By experiment, one obtains for CdGa2O4 (Fd-3m, spinel) a unit cell of a = 8.61 Å.

Measurements on Th (cubic) yield a unit cell of a = 5.09 Å.

By experiment, one obtains for VN0.4 (L'3, subcell of superstructure) a unit cell of a = 2.84 Å, c = 4.55 Å.

By experiment, one obtains for GdCoB4 (298 K) a unit cell of a = 5.92 Å.